Experimental results

formula	solid solubility (measured) [per cm³]
SiC (P63mc, (0001) face, 6H, silicon face, for N, 2273 K)	3e+20
Si (nominally undoped Si, for Li, 1273 K)	5e+19
Si (equilibrium, for Bi, 1373 K)	2e+17
SiC (maximum, at high growth temperature, for Be)	8e+20
SiC (P63mc, (0001) face, 6H, carbon face, for Al, 2498 K)	5e+20
Si (B-doped, for Fe, 1073 K)	4.58e+12